Values from experiment

When Cu12As4S13 (binnite, Cu(2) site, two bonds, for Cu-S) is measured, the bond length is 2.3 Å.

When MnCl2(H2O)2 (C2/m, monoclinic, CoCl2·2H2O type, for Mn-O, 298 K) is measured, the bond length is 2.1 Å.

When U(Ni0.5Cu0.5)2Ge2 (I4/mmm, ThCr2Si2 type, for U-(Ni,Cu)) is measured, the bond length is 3.2 Å.

Researchers measured CrB2 (P6/mmm, AlB2 type, for Cr-B) and found that its bond length is 2.3 Å.